Laboratory data

Task: give the experimental result for TiSe (NiAs type).
Answer: unit cell a = 3.572 Å, c = 6.205 Å

Q: What unit cell has been measured for Mg(NH2)2 (tetragonal, 298 K)?
A: a = 10.376 Å, c = 20.062 Å.

Q: What unit cell has been measured for Ag2O (Pn-3m, C3 (cuprite type))?
A: a = 4.74 Å.

Q: What unit cell has been measured for KCo(Au(CN)2)3 (P312, trigonal, 298 K)?
A: a = 6.828 Å, c = 7.808 Å.

Task: give the experimental result for PdF2 (P213, powder, high-pressure, distorted fluorite type).
Answer: unit cell a = 5.322 Å

Q: What unit cell has been measured for YBa2Cu2.95Al0.05O7 (ceramic, nominal O7, oxygen content not determined)?
A: a = 3.835 Å, b = 3.884 Å, c = 11.688 Å.

Q: What unit cell has been measured for V4O9 (orthorhombic, Z = 4 cell, 298 K)?
A: a = 17.926 Å, b = 3.631 Å, c = 9.396 Å.

Q: What unit cell has been measured for Os (P63/mmc, hcp, 293 K)?
A: a = 2.731 Å, c = 4.32 Å.

Q: What unit cell has been measured for PuB4 (P4/mbm, D1_e (ThB4 type))?
A: a = 7.102 Å, c = 4.003 Å.

Q: What unit cell has been measured for K6Sn4(SO4)6Br2 (P63, apatite)?
A: a = 10.28 Å.

Task: give the experimental result for Mn2Sb (P4/nmm, C38 type).
Answer: unit cell a = 4.09 Å, c = 6.57 Å

Q: What unit cell has been measured for LaN (Fm-3m, rock salt)?
A: a = 5.275 Å.

Task: give the experimental result for KNaSiF6 (powder, orthorhombic, Mn4+-doped).
Answer: unit cell a = 9.332 Å, b = 5.507 Å, c = 9.803 Å

Task: give the experimental result for Na2FePO4F (orthorhombic).
Answer: unit cell a = 5.231 Å, b = 13.858 Å, c = 11.778 Å

Task: give the experimental result for Zr0.8Mn2.2 (P63/mmc, C14, unbaked).
Answer: unit cell a = 4.989 Å, c = 8.199 Å

Task: give the experimental result for Ta2B (tetragonal).
Answer: unit cell c = 4.864 Å

Q: What unit cell has been measured for SmS (Fm-3m, rock salt, semiconducting state)?
A: a = 5.97 Å.

Q: What unit cell has been measured for ThB2C (R-3m)?
A: a = 6.7 Å.

Task: give the experimental result for Na2AuGe.
Answer: unit cell a = 7.22 Å, b = 7.52 Å, c = 4.41 Å

Q: What unit cell has been measured for NaAlAs2O7 (monoclinic)?
A: a = 6.911 Å, b = 8.134 Å, c = 9.545 Å.

Q: What unit cell has been measured for Gd2ZrSe5 (orthorhombic)?
A: a = 12.064 Å, b = 7.603 Å, c = 8.138 Å.

Q: What unit cell has been measured for PbZr0.48Ti0.52O3 (film, tetragonal perovskite, polycrystalline film on Pt(111), annealed at 650 C, possible minor pyrochlore phase)?
A: a = 4.033 Å, c = 4.152 Å.

Q: What unit cell has been measured for KAlSi3O8 (triclinic, intermediate structural state (gamma 89.39 deg), K-exchanged synthetic albite)?
A: a = 8.609 Å, b = 13.014 Å, c = 7.195 Å.

Q: What unit cell has been measured for Ca5(PO4)3(OH) (hydroxyapatite)?
A: a = 9.41 Å, c = 6.88 Å.

Q: What unit cell has been measured for PbCO3 (cerussite, Pmcn setting)?
A: a = 5.14 Å, b = 8.45 Å, c = 6.1 Å.

Q: What unit cell has been measured for CdEu (Pm-3m, CsCl type, 298 K)?
A: a = 3.951 Å.

Task: give the experimental result for Cr5Ni3Si2 (octagonal quasicrystal, period along eightfold axis).
Answer: unit cell c = 6.3 Å

Task: give the experimental result for GdF3 (powder, YF3 type).
Answer: unit cell a = 6.568 Å, b = 6.982 Å, c = 4.391 Å

Task: give the experimental result for KAl(SO4)2 (H3_2).
Answer: unit cell a = 4.72 Å, c = 7.98 Å

Q: What unit cell has been measured for Dy5S7 (monoclinic)?
A: a = 12.785 Å, b = 3.813 Å, c = 11.565 Å.

Task: give the experimental result for SrSO4 (celestite, barite type).
Answer: unit cell a = 8.359 Å, b = 5.352 Å, c = 6.866 Å

Q: What unit cell has been measured for PrOFeAs (P4/nmm, tetragonal, 175 K)?
A: a = 3.977 Å, c = 8.606 Å.